Laboratory data

Measurements on Lu2Si2O7 yield a melting point of 1850 °C. Measurements on Al2Se3 yield a melting point of 953 °C. By experiment, one obtains for Li2Hg (incongruent) a melting point of 373 °C. Measurements on CsCdCl3 yield a melting point of 546 °C. Measurements on S (orthorhombic (α)) yield a melting point of 113 °C. By experiment, one obtains for LiNbO3 (Li/Nb = 0.95, Czochralski) a melting point of 1260 °C. By experiment, one obtains for MoAl5 (incongruent) a melting point of 900 °C. Measurements on K2Ti6O13 (whiskers) yield a melting point of 1370 °C. Measurements on TiCl4 (monoclinic) yield a melting point of -23.2 °C. Measurements on Ti (Im-3m, bcc (β)) yield a melting point of 1662 °C. By experiment, one obtains for Na2SO4 (thenardite) a melting point of 882 °C. Measurements on Li (bcc) yield a melting point of 181 °C. Measurements on NiSi2 (after transformation at 981 C) yield a melting point of 993 °C. Measurements on Pb (fcc) yield a melting point of 327.43 °C. By experiment, one obtains for TlVO3 a melting point of 405 °C. Measurements on CaS yield a melting point of 2524 °C. Measurements on SmBa2Cu3O7 (incongruent, peritectic decomposition, no Ag added) yield a melting point of 1061 °C. Measurements on Pt2Si yield a melting point of 1099 °C. By experiment, one obtains for Sr3(PO4)2 a melting point of 1650 °C. By experiment, one obtains for BeO (P63mc, ceramic, wurtzite) a melting point of 2500 °C. Measurements on NaBH4 (face-centred cubic, under 10 atm H2) yield a melting point of 505 °C. By experiment, one obtains for La2SiO5 a melting point of 1929 °C. By experiment, one obtains for Sc a melting point of 1540 °C. Measurements on Nb0.5Ta0.5C (approximate) yield a melting point of 3627 °C. Measurements on Ba2TiGe2O8 yield a melting point of 1260 °C. By experiment, one obtains for NiS2 (vaesite, congruent) a melting point of 1007 °C. Measurements on KCN yield a melting point of 622.5 °C. Measurements on K2SiO3 (congruent) yield a melting point of 976 °C. Measurements on Ba5Si8O21 yield a melting point of 1445 °C. Measurements on SO2FCl yield a melting point of -124.7 °C. Measurements on Si (Fd-3m, diamond, 300 K) yield a melting point of 1416 °C. By experiment, one obtains for VS (P63/mmc, B8) a melting point of 1900 °C.